{"formula": "AlCl3 (298 K)", "source": "experimental", "formation enthalpy [kJ/mol]": -704}
{"formula": "Na2MoCl6", "source": "experimental", "formation enthalpy [kJ/mol]": -1372}
{"formula": "NiSi (298 K)", "source": "experimental", "formation enthalpy [kJ/mol]": -89.6}
{"formula": "NiCl2 (298.15 K)", "source": "experimental", "formation enthalpy [kJ/mol]": -304.93}